Pb4S3I2 (orthorhombic, calculated from X-ray cell; high-pressure phase, quenched) | measured | density 7.564 g/cm³